Experimental results

By experiment, one obtains for NaAlSi2O6(H2O) (analcime, red light) a refractive index of 1.487.

Measurements on KFe(SO4)2(H2O)12 (at 589 nm) yield a refractive index of 1.4817.

By experiment, one obtains for Ni (at 446 nm, 49.75° angle of incidence, magneto-optic measurement, 298 K) a refractive index of 1.51.

By experiment, one obtains for NaK3(CrO4)2 (at 589 nm, middle principal value) a refractive index of 1.728.

Measurements on CsAl(SeO4)2(H2O)12 (at 589 nm, alum) yield a refractive index of 1.4865.

Measurements on Ca3Be2Si3O10(OH)2 (P42/n, at 589 nm, aminoffite, along c) yield a refractive index of 1.637.

By experiment, one obtains for KNO3 (at 589 nm, orthorhombic, least principal value, 298 K) a refractive index of 1.335.

Measurements on CsCe(SO4)2(H2O)4 (P21/c, at 665 nm, greatest principal value) yield a refractive index of 1.552.

Measurements on MgCl2(H2O)6 (at 589 nm, least principal value) yield a refractive index of 1.495.

Measurements on KBr (infrared window material, rounded) yield a refractive index of 1.5.

Measurements on KSCN (Pbcm, at 589 nm, orthorhombic, greatest principal value) yield a refractive index of 1.74.

Measurements on Re (at 633 nm, in the basal plane) yield a refractive index of 3.59.

Measurements on Al2O3 (R-3c, at 589.3 nm, corundum) yield a refractive index of 1.7738.

Measurements on AgCl (at 656 nm) yield a refractive index of 2.0473.

By experiment, one obtains for KI (at 1083 nm) a refractive index of 1.6381.

By experiment, one obtains for Si3N4 (at 500 nm, 298 K) a refractive index of 2.04.

By experiment, one obtains for La(NO3)3(H2O)6 (at 589 nm, least principal value) a refractive index of 1.449.

By experiment, one obtains for NaCl a refractive index of 1.542.

Measurements on Cs2Ni(SO4)2(H2O)6 (at 589 nm, Tutton's salt, least principal value) yield a refractive index of 1.5087.

By experiment, one obtains for Ca(OH)2 (portlandite, single tabulated value) a refractive index of 1.574.

By experiment, one obtains for KAlSi3O8 (adularia, red light, least principal value) a refractive index of 1.517.

By experiment, one obtains for SiO2 (amorphous, at 2100 nm) a refractive index of 1.436.

By experiment, one obtains for KAlSi2O6 (at 589 nm, leucite, natural crystal, slightly sodic) a refractive index of 1.509.

By experiment, one obtains for K2Zn(CN)4 (at 671 nm) a refractive index of 1.406.